Measured properties

When Pd (1100 K) is measured, the linear thermal expansion coefficient is 16.3 10⁻⁶/K.

Researchers measured InSb (F-43m, zincblende, 300 K) and found that its linear thermal expansion coefficient is 6 10⁻⁶/K.

When Al2O3 (along c, 273 to 400 K) is measured, the linear thermal expansion coefficient is 6.26 10⁻⁶/K.

When W (wire) is measured, the linear thermal expansion coefficient is 4.5 10⁻⁶/K.

When SrFe12O19 (ceramic, 296 K) is measured, the linear thermal expansion coefficient is 10 10⁻⁶/K.

Researchers measured Cu10Zn2Sb4S13 (I-43m, tetrahedrite) and found that its linear thermal expansion coefficient is 10.35 10⁻⁶/K.

When MgO (Fm-3m, NaCl type, mean coefficient on heating, labelled alpha-1000) is measured, the linear thermal expansion coefficient is 12.7 10⁻⁶/K.

Researchers measured WC (polycrystal, 293 K) and found that its linear thermal expansion coefficient is 3.7 10⁻⁶/K.

When Ti (α, 293 to 373 K) is measured, the linear thermal expansion coefficient is 9 10⁻⁶/K.

Researchers measured LaRu4P12 (Im-3, skutterudite, 10 to 300 K) and found that its linear thermal expansion coefficient is 4.7 10⁻⁶/K.

Researchers measured Au (273 K) and found that its linear thermal expansion coefficient is 14.14 10⁻⁶/K.

When Si3N4 (ceramic, gas-pressure sintered) is measured, the linear thermal expansion coefficient is 3.4 10⁻⁶/K.

When Pu (α) is measured, the linear thermal expansion coefficient is 56.7 10⁻⁶/K.

Researchers measured FeS (pyrrhotite, in the basal plane) and found that its linear thermal expansion coefficient is 31.53 10⁻⁶/K.

When Cr0.264Fe0.736 (well-annealed, provisional values, 400 K) is measured, the linear thermal expansion coefficient is 10.3 10⁻⁶/K.

Researchers measured Ti (polycrystal, commercially pure 99.5 wt%, annealed, 294 to 811 K) and found that its linear thermal expansion coefficient is 9.8 10⁻⁶/K.

Researchers measured Ti3SiC2 (along c) and found that its linear thermal expansion coefficient is 10 10⁻⁶/K.

Researchers measured TiO2 (tetragonal, in the basal plane, 298 to 573 K) and found that its linear thermal expansion coefficient is 7.1 10⁻⁶/K.

When Gd2Zr2O7 (Fd-3m, powder, pyrochlore, 298 to 1373 K) is measured, the linear thermal expansion coefficient is 11.04 10⁻⁶/K.

When Si3N4 (ceramic, typical engineering ceramic) is measured, the linear thermal expansion coefficient is 3 10⁻⁶/K.

When Fe (298 K) is measured, the linear thermal expansion coefficient is 12.1 10⁻⁶/K.

When MoSi2 (tetragonal, 273 to 1273 K) is measured, the linear thermal expansion coefficient is 8.4 10⁻⁶/K.

Researchers measured HfN (Fm-3m, rocksalt, 298 K) and found that its linear thermal expansion coefficient is 8.5 10⁻⁶/K.

When Fe (soft iron, 273 to 373 K) is measured, the linear thermal expansion coefficient is 12.1 10⁻⁶/K.